Measured properties

Researchers measured HoBr3 and found that its melting point is 914 °C. When N2H6Cl2 (solid) is measured, the melting point is 198 °C. Researchers measured Al2S3 and found that its melting point is 1127 °C. Researchers measured Y4Si3O12 and found that its melting point is 1950 °C.